Researchers measured Al0.24Ni0.76 (polycrystal, high-temperature term of two-exponential fit, for Ni, 965 to 1625 K) and found that its activation energy of diffusion is 345 kJ/mol.